Laboratory data

composition	Curie temperature (experimental) [K]
Tb (P63/mmc, hcp)	219
VPt3 (Pm-3m, Cu3Au type, atomically ordered)	240
Ni3Al (Pm-3m, Cu3Au type)	41
NdNiSi2 (Cmcm, CeNiSi2 type)	9.5
Fe93Zr7 (amorphous, approximate)	180
TbFe0.4Mn1.6 (Fd-3m, powder, C15 (MgCu2 type))	146
La0.79Ca0.21MnO3 (hole-deficient (reduced) specimen)	188.1
Mn3O4 (film, electrodeposited, Zn-containing film with Mn/(Zn+Mn) = 0.95)	38
MnNi3 (ordered)	750
MnSb (P63/mmc, NiAs type, approximate)	555
Dy (hcp)	90
Sm3Fe5O12 (Ia-3d, garnet, ferrimagnetic Neel temperature)	578
Ni0.930Pt0.070 (polycrystal, annealed at 1273 K, slowly cooled; magnetic transition point)	572
(Gd0.14Co0.86)0.84Mo0.16 (amorphous)	383
Tb (transition from ferromagnetic to helical order)	219
CsFeF3	62
Fe3O4 (Fd-3m, spinel)	860
La0.67Sr0.33MnO3 (perovskite)	369
La0.7Ca0.3Mn0.97Cu0.03O3	217
LaKMnMoO6 (double perovskite)	180
SmFe6Co4SiC0.5 (I41/amd, polycrystal, BaCd11 type)	560
Y2Fe17	325
La0.67Ca0.33MnO3 (film, thick film on LaAlO3, sintered 1400 C in air, 1 T field)	252
Zr0.9Hf0.1Zn2 (Fd-3m, cubic Laves, MgCu2 type)	10